Ga1.04In0.96P2 and Ga2Se3 (sphalerite) have band gaps of 1.9 and 1.98 eV, respectively.